When TmAl2 (cubic, low temperature) is measured, the saturation moment per atom is 1.6 μB.
When CuCr2Se3Cl (Fd-3m, spinel) is measured, the saturation moment per atom is 0.629 μB.
When Co (P63/mmc, hcp α, low-temperature saturation, along c) is measured, the saturation moment per atom is 1.729 μB.
Researchers measured La(Fe0.807Si0.193)13 (4.2 K) and found that its saturation moment per atom is 1.39 μB.
When Fe16N2 (apparent average per Fe atom) is measured, the saturation moment per atom is 2.7 μB.
When YCo3CuB (at 9 T, 4.2 K) is measured, the saturation moment per atom is 0.158 μB.
When MnFe2O4 (spinel, extrapolated to 0 K, 0 K) is measured, the saturation moment per atom is 0.657 μB.
Researchers measured Fe0.876Pt0.124 (0 K) and found that its saturation moment per atom is 2.43 μB.
Researchers measured BaFe12O19 (polycrystal, M-type hexaferrite, approximate, from saturation magnetisation, 4.2 K) and found that its saturation moment per atom is 0.625 μB.
When Nd(Co0.67Fe0.33)9Si2 (I41/amd, polycrystal, BaCd11-derived tetragonal, 300 K) is measured, the saturation moment per atom is 0.9492 μB.
Researchers measured Pd2MnSn (L21, spontaneous magnetisation at 4.2 or 5 K) and found that its saturation moment per atom is 1.06 μB.
Researchers measured MgFe2O4 (spinel, quenched from high temperature) and found that its saturation moment per atom is 0.319 μB.